By experiment, one obtains for RbCl (at 750 nm) a refractive index of 1.487.

Measurements on Ag3AsS3 (proustite, along c) yield a refractive index of 2.739.